AgPbBiTe3
Band gap: 0.28 eV

AgIO3
Band gap: 3.4 eV